Values from experiment

La0.9Pb0.1FeO3 (in air, oxygen-deficient (O3-delta), 1073 to 1273 K) | measured | linear thermal expansion coefficient 10 10⁻⁶/K
TiB2 | measured | linear thermal expansion coefficient 8.8 10⁻⁶/K
YB6 (true coefficient, from linear fit in T over 273-973 K, 973 K) | measured | linear thermal expansion coefficient 9.1 10⁻⁶/K
Cr (293 to 773 K) | measured | linear thermal expansion coefficient 8.6 10⁻⁶/K
CaSO4(H2O)2 (gypsum, along principal axis 2, 313 K) | measured | linear thermal expansion coefficient 42 10⁻⁶/K
KY(WO4)2 (C2/c, along m (optical indicatrix axis)) | measured | linear thermal expansion coefficient 10 10⁻⁶/K
KAlSi3O8 (orthoclase (adularia), along principal axis III in (010), perpendicular to axis I, 298 K) | measured | linear thermal expansion coefficient -1.8 10⁻⁶/K
LaCrO3 | measured | linear thermal expansion coefficient 9.5 10⁻⁶/K